Measured properties

## Cr5B3 (I4/mcm, D8_l (Cr5B3 type))
Measured results
unit cell: a = 5.48 Å

## PrCrO3 (perovskite, cubic or pseudocubic cell)
Measured results
unit cell: a = 3.85 Å

## MgAsO3(OH)(H2O)7 (rösslerite, monoclinic)
Measured results
unit cell: a = 11.53 Å, b = 25.73 Å, c = 6.69 Å

## MoS2 (P63/mmc, hexagonal P63/mmc)
Measured results
unit cell: a = 3.15 Å, c = 12.39 Å

## Al (Fm-3m, fcc, 298 K)
Measured results
unit cell: a = 4.05 Å

## Y2Fe3Si5 (P4/mnc, Sc2Fe3Si5 type)
Measured results
unit cell: a = 10.44 Å, c = 5.47 Å

## Ta2PdSe6
Measured results
unit cell: a = 10.42 Å, b = 3.38 Å, c = 12.2 Å

## Mg2GeO4 (Fd-3m, spinel, high-pressure phase)
Measured results
unit cell: a = 8.26 Å